Laboratory data

- La (longer of two near-neighbour distances, for La-La): bond length (lab-measured) 3.77 Å
- BaMnF5(H2O) (equatorial F, shortest bond, for Mn-F): bond length (lab-measured) 1.838 Å
- MgSO4(H2O)4 (water 1, H2, for O-H): bond length (lab-measured) 0.95 Å
- K2CuCl4(H2O)2 (P42/mnm, for O-H): bond length (lab-measured) 0.955 Å
- K3Cr(CN)6 (P-1, triclinic, for C-N, 4.2 K): bond length (lab-measured) 1.16 Å
- CoSb3 (Im-3, skutterudite, shorter side of pnicogen rectangle, for Sb-Sb): bond length (lab-measured) 2.891 Å
- BaTiO3 (Pm-3m, cubic perovskite, just above 120 C, half the cell edge, for Ti-O): bond length (lab-measured) 2.005 Å
- Na2Fe(NO)(CN)5 (within nitrosyl ligand, for N-O): bond length (lab-measured) 1.13 Å